## BaBr2 (orthorhombic)
Measured results
heat of fusion: 32 kJ/mol

## Ba
Measured results
heat of fusion: 7.75 kJ/mol

## K2CO3
Measured results
heat of fusion: 27.37 kJ/mol

## Sm
Measured results
heat of fusion: 8.6562 kJ/mol

## LiBr
Measured results
heat of fusion: 17.65 kJ/mol

## RbBO2
Measured results
heat of fusion: 31 kJ/mol

## Cu2S (cubic)
Measured results
heat of fusion: 9.6 kJ/mol

## BiBr3
Measured results
heat of fusion: 21.72 kJ/mol

## AlCl3
Measured results
heat of fusion: 35.3 kJ/mol

## NiCl2 (trigonal)
Measured results
heat of fusion: 77.28 kJ/mol

## H2O (ice)
Measured results
heat of fusion: 5.994 kJ/mol

## CdSb
Measured results
heat of fusion: 31.38 kJ/mol

## Li2CO3
Measured results
heat of fusion: 40.964 kJ/mol

## Pb (Fm-3m, fcc)
Measured results
heat of fusion: 5.11 kJ/mol

## MoO3 (orthorhombic)
Measured results
heat of fusion: 48.5 kJ/mol

## KCl
Measured results
heat of fusion: 26.15 kJ/mol

## Mo2C (hexagonal)
Measured results
heat of fusion: 70.3 kJ/mol

## SnI4
Measured results
heat of fusion: 19.3 kJ/mol

## H2O (ice)
Measured results
heat of fusion: 6.07 kJ/mol

## KCl
Measured results
heat of fusion: 26.3 kJ/mol

## Si (Fd-3m, diamond)
Measured results
heat of fusion: 46 kJ/mol

## CaCl2(H2O)4
Measured results
heat of fusion: 29.86 kJ/mol

## InI3
Measured results
heat of fusion: 20 kJ/mol

## Sb (rhombohedral)
Measured results
heat of fusion: 19.55 kJ/mol

## Na2O
Measured results
heat of fusion: 47.7 kJ/mol

## Ti
Measured results
heat of fusion: 14.6 kJ/mol

## BiF3
Measured results
heat of fusion: 21.6 kJ/mol

## CO2 (solid)
Measured results
heat of fusion: 8.3 kJ/mol

## Cd
Measured results
heat of fusion: 6.14 kJ/mol

## Al2S3
Measured results
heat of fusion: 66 kJ/mol

## NaAlSiO4 (metastable congruent melting, 1750 K)
Measured results
heat of fusion: 49 kJ/mol

## CdCl2 (R-3m, C19)
Measured results
heat of fusion: 31.8 kJ/mol